Reported measurements

Measurements on Cr2O3 (for O, 1423 K) yield a diffusion coefficient of 4e-15 cm²/s.
Measurements on TiFe2 (intrinsic diffusion coefficient in couple, for Ti, 1373 K) yield a diffusion coefficient of 3.3e-12 cm²/s.
Measurements on Cu0.9Ni0.1 (Cu-Ni solid solution, 10 at.% Ni, for Ni, 1273 K) yield a diffusion coefficient of 4e-10 cm²/s.
Measurements on GaAs (for Zn, 1173 K) yield a diffusion coefficient of 2.2e-14 cm²/s.
By experiment, one obtains for Li0.37WO3 (film, chemical diffusion coefficient, sol-gel film, for Li) a diffusion coefficient of 5.6e-10 cm²/s.
By experiment, one obtains for Fe (γ, interstitial, for B, 1273 K) a diffusion coefficient of 6.1e-07 cm²/s.
Measurements on V0.175Zr0.195Ti0.63 (main ternary interdiffusion coefficient, Ti solvent-fixed frame, for V, 1073 K) yield a diffusion coefficient of 2.9e-10 cm²/s.
By experiment, one obtains for Cr0.42Fe0.58 (α, interdiffusion, for Cr-Fe, 1523 K) a diffusion coefficient of 5.6e-09 cm²/s.